Experimental results

formula & method & shear modulus [GPa] \\
\hline
NaAlSi2O6 (clinopyroxene) & experiment & 84 \\
TiN (cubic) & experiment & 160 \\
Ni (fcc, commercial purity) & experiment & 79 \\
KBr (Fm-3m, rock salt, Hill average of single-crystal constants, 298 K) & experiment & 7.8 \\
Ru & experiment & 173 \\
Ca (Fm-3m, fcc) & experiment & 7.4 \\
B4C (300 K) & experiment & 190 \\
BaO (cubic, Hill average from single-crystal moduli, 298 K) & experiment & 36 \\